Laboratory data

- CaPd(CN)4(H2O)5 (C2-N2, uncertainty about 0.05 A, for C-N): bond length (experimental) 1.1 Å
- Cu2P2O7 (C2/c, α, mean over six-coordinated metal site, for Cu-O, 298 K): bond length (experimental) 2.2 Å
- Os (P63/mmc, hcp, mean over the twelve nearest neighbours, for Os-Os): bond length (experimental) 2.7 Å
- IrO2 (P42/mnm, rutile, metal-metal distance along c axis, undistorted rutile, for Ir-Ir, along c): bond length (experimental) 3.1 Å